- SiC (P63mc, 4H, acceptor, shallow boron level, for B): defect level above the valence band (experimental) 0.35 eV
- GaAs (acceptor, Cu-related, site assignment disputed, for Cu): defect level above the valence band (experimental) 0.15 eV